Laboratory data

Task: give the experimental result for W (1400 K).
Answer: density 18950 kg/m³